As measured, Li is found to have a Young's modulus of 11.8 GPa.
RbI (polycrystal, 298 K) was studied experimentally, and its Young's modulus equals 13 GPa.
As measured, Mg (polycrystal) is found to have a Young's modulus of 44.82 GPa.
W (Im-3m, bcc, along [110]) was studied experimentally, and its Young's modulus equals 389 GPa.